Values from experiment

Measurements on Co(NH3)6(BF4)3 (J2_1 or related) yield a unit cell of a = 11.21 Å.

Measurements on GaN (P63mc, wurtzite, 300 K) yield a unit cell of a = 3.19 Å, c = 5.19 Å.

By experiment, one obtains for ZrO2 (monoclinic) a unit cell of a = 5.143 Å, b = 5.194 Å, c = 5.298 Å.

By experiment, one obtains for Cs2CuCl2.8Br1.2 (I4/mmm, tetragonal, 298 K) a unit cell of a = 5.257 Å, c = 16.605 Å.

Measurements on NaClO4 (HO5 type (cubic), 618 K) yield a unit cell of a = 7.16 Å.

Measurements on CaZrO3 (orthorhombic, Pcmn setting) yield a unit cell of a = 5.583 Å, b = 8.007 Å, c = 5.759 Å.

Measurements on Nd0.5Sr0.3Na0.2MnO3 (polycrystal, orthorhombic perovskite, Pbnm, 300 K) yield a unit cell of a = 5.468 Å, b = 5.429 Å, c = 7.638 Å.

Measurements on Na2Mg5(MoO4)6 yield a unit cell of a = 10.575 Å, b = 8.617 Å, c = 6.951 Å.

Measurements on Cu2CoSnS4 (tetragonal) yield a unit cell of c = 10.805 Å.

By experiment, one obtains for CdEr2S4 (Fd-3m, spinel) a unit cell of a = 11.198 Å.

By experiment, one obtains for Al4SiO8 (mullite (2:1)) a unit cell of a = 7.579 Å, b = 7.691 Å, c = 2.888 Å.

Measurements on Zr (P63/mmc, hcp) yield a unit cell of a = 3.23 Å, c = 5.15 Å.

By experiment, one obtains for AuCu3 (Pm-3m, L1_2) a unit cell of a = 3.75 Å.

By experiment, one obtains for Nb77.2Sn22.8 (Pm-3n, polycrystal, β-W structure (A15), hot-pressed and annealed; nominal composition inferred from lattice parameter, 298 K) a unit cell of a = 5.287 Å.

Measurements on Na2CaSiO4 (isometric) yield a unit cell of a = 7.508 Å.

By experiment, one obtains for SnSe2 (P-3m1, CdI2 type (C6)) a unit cell of a = 3.799 Å.